Experimental results

[lab-measured] Ga (along a, 293 K): resistivity = 17.5 μΩ cm
[lab-measured] ZrSi2 (film, lowest reported thin-film value, 295 K): resistivity = 35 μΩ cm
[lab-measured] CrB2 (P6/mmm, hexagonal, C32 type): resistivity = 56 μΩ cm
[lab-measured] Co64B24C12 (amorphous, 298 K): resistivity = 130 μΩ cm
[lab-measured] Mo0.969Nb0.031 (3 wt% Nb, 1773 K): resistivity = 55 μΩ cm
[lab-measured] Mg2Cu (298 K): resistivity = 11.9 μΩ cm
[lab-measured] Ni (293 K): resistivity = 7.46 μΩ cm
[lab-measured] Ag (ideally pure, 295 K): resistivity = 1.61 μΩ cm